- Al3Cu2 (P-3m1, τ3): unit cell (measured) a = 4.11 Å, c = 5.09 Å
- MnSe (Fm-3m, NaCl type): unit cell (measured) a = 5.46 Å
- AlCl2Br (AlCl3 type): unit cell (measured) a = 6.06 Å, b = 10.5 Å, c = 6.34 Å
- BCl3 (P63, P6_3, 80 K): unit cell (measured) a = 6.14 Å, c = 6.6 Å
- AgCd3 (ε, hP2): unit cell (measured) a = 3.07 Å
- RhBi2 (β, metastable phase): unit cell (measured) a = 16.2 Å, b = 7 Å, c = 10.5 Å
- OsF5 (RhF5 type): unit cell (measured) a = 12.59 Å, b = 9.91 Å, c = 5.53 Å
- CsNi0.75Mn0.25F3 (R-3m, 9L perovskite, BaRuO3 type): unit cell (measured) a = 6.19 Å, c = 22.46 Å
- K0.14Na0.78Ca1.58Fe0.63Mg3.43Al2.37Cr0.02Ti0.05Si6.61O22(OH)2 (powder, amphibole, natural crystal, microprobe composition): unit cell (measured) a = 9.8 Å, b = 17.93 Å, c = 5.3 Å
- Cd(N3)2 (orthorhombic): unit cell (measured) a = 7.82 Å
- LaVO3: unit cell (measured) a = 5.55 Å, c = 7.85 Å
- CrB (orthorhombic): unit cell (measured) b = 7.87 Å
- PbO (powder, β-PbO type, from phase mixture with 4% Ti overall): unit cell (measured) a = 5.89 Å, b = 5.49 Å, c = 4.75 Å
- Cu3VS4 (P-43m, sulvanite): unit cell (measured) a = 5.39 Å
- BaCe(CO3)2F (R3m, huanghoite, natural mineral, Ce about half of the rare earths): unit cell (measured) a = 5.07 Å, c = 38.41 Å
- NiFe2O4 (Fd-3m, film, spinel, epitaxial on Nd3Ga5O12 (111)): unit cell (measured) a = 8.33 Å
- CuMnO2 (powder, crednerite): unit cell (measured) a = 5.57 Å, b = 2.87 Å, c = 5.87 Å
- CeO2 (Fm-3m, fluorite): unit cell (measured) a = 5.41 Å
- CrSBr (100 K): unit cell (measured) a = 4.74 Å, b = 3.5 Å, c = 7.91 Å
- LuFe6Sn6 (P6/mmm, YCo6Ge6 type): unit cell (measured) a = 5.37 Å, c = 4.43 Å
- Au2Bi (cF24): unit cell (measured) a = 7.96 Å
- CoAl2O4 (Fd-3m, spinel, normal spinel): unit cell (measured) a = 8.11 Å
- Eu2GeS4 (monoclinic): unit cell (measured) c = 6.67 Å
- Na4BaCu3F12 (Ia-3): unit cell (measured) a = 16.14 Å